Measured properties

compound	bond length (lab-measured) [Å]
GeNiPd (PbFCl type, for Ni-Ge)	2.38
NaAlSi3O8 (P-1, albite, mean of T1o site, for Al-O)	1.742
NbCl4 (shortest (terminal) of three M-X distances in the MX6 octahedron, for Nb-Cl)	2.291
P (black phosphorus, orthorhombic, for P-P)	2.224